Experimental results

Q: What refractive index has been measured for Al2O3 (sapphire, long-wavelength limit, along c)?
A: 1.748.

Q: What refractive index has been measured for GaAs (at 546 nm)?
A: 4.03.

Task: give the experimental result for ZrSiO4 (at 589 nm, zircon, least principal value).
Answer: refractive index 1.94

Task: give the experimental result for Pb2SiO4 (at 589 nm, least principal value).
Answer: refractive index 2.13

Task: give the experimental result for Pb2(UO2)(CO3)3 (at 589 nm, widenmannite, greatest principal value).
Answer: refractive index 1.945

Q: What refractive index has been measured for ZnO (film, vapour-deposited film, visible light near 500 nm)?
A: 2.

Q: What refractive index has been measured for FeO(OH) (at 589 nm, α (goethite), middle principal value)?
A: 2.35.

Task: give the experimental result for (NH4)Fe3(SO4)2(OH)6 (R3m, at 589 nm, ammoniojarosite, in the basal plane).
Answer: refractive index 1.8